Reported measurements

When Te (γ-Se type) is measured, the heat capacity is 26 J/(mol K).